{"formula": "Mg3BeAl8O16 (at 589 nm, taaffeite, natural gemstone 1, along c)", "source": "measured", "refractive index": 1.7182}
{"formula": "NiSeO4(H2O)6 (at 589 nm, mean of ordinary and extraordinary indices)", "source": "measured", "refractive index": 1.5259}
{"formula": "H2O (at 589 nm, ice)", "source": "measured", "refractive index": 1.3104}
{"formula": "Na2HAsO4(H2O)7 (at 671 nm, middle principal value)", "source": "measured", "refractive index": 1.4623}